{"formula": "Nd5Fe2B6 (vs alpha-Fe, Fe 6c site, for Fe, 5 K)", "source": "lab-measured", "isomer shift [mm/s]": 0.34}
{"formula": "Mg2Sn (relative to SnO2 at room temperature, for Sn)", "source": "lab-measured", "isomer shift [mm/s]": 1.8}
{"formula": "InSb (relative to SnO2 (or CaSnO3) source, for Sb)", "source": "lab-measured", "isomer shift [mm/s]": -8.5}
{"formula": "BiFeO3 (rhombohedrally distorted perovskite, against stainless steel, for Fe, 677 K)", "source": "lab-measured", "isomer shift [mm/s]": 0.47}
{"formula": "CaSnO3 (relative to BaSnO3 at 295 K, for Sn, 295 K)", "source": "lab-measured", "isomer shift [mm/s]": 0.009}
{"formula": "CsI (129I, relative to ZnTe source, for I)", "source": "lab-measured", "isomer shift [mm/s]": -0.37}
{"formula": "Sb2O4 (powder, α, relative to SnO2 source; Sb(III) site, for Sb, 78 K)", "source": "lab-measured", "isomer shift [mm/s]": -14.36}
{"formula": "Gd2Fe14B (4f site, center shift against 155Eu in Pd source, for Gd, 120 K)", "source": "lab-measured", "isomer shift [mm/s]": 0.226}
{"formula": "Mg0.676Fe0.521Al1.773Ti0.018O4 (Fd-3m, spinel, vs room-temperature alpha-iron; Fe2+, fitted as distribution over sites, for Fe, 295 K)", "source": "lab-measured", "isomer shift [mm/s]": 0.95}
{"formula": "Np2C3 (237Np, against NpO2, for Np, 77 K)", "source": "lab-measured", "isomer shift [mm/s]": -7.4}
{"formula": "Fe2.15Mg0.78O4 (powder, maghemite, relative to alpha-Fe, tetrahedral A site, for Fe, 20 K)", "source": "lab-measured", "isomer shift [mm/s]": 0.392}
{"formula": "Fe0.536Cr0.464 (P42/mnm, powder, sigma, relative to alpha-Fe at room temperature; average over sites, for Fe, 298 K)", "source": "lab-measured", "isomer shift [mm/s]": -0.17}
{"formula": "FeAsS (mispickel, relative to metallic Fe, for Fe, 298 K)", "source": "lab-measured", "isomer shift [mm/s]": 0.26}
{"formula": "FeS2 (Pa-3, pyrite, relative to alpha-Fe; pyrite in untreated pyrite/pyrrhotite rock, for Fe)", "source": "lab-measured", "isomer shift [mm/s]": 0.3}
{"formula": "Sn (β, relative to InSb; dilute Sb impurity in β-tin, for Sb)", "source": "lab-measured", "isomer shift [mm/s]": -2.66}
{"formula": "TiFe2 (P63/mmc, hexagonal Laves, MgZn2 type, relative to α-Fe; a and h sites, for Fe, 298 K)", "source": "lab-measured", "isomer shift [mm/s]": -0.286}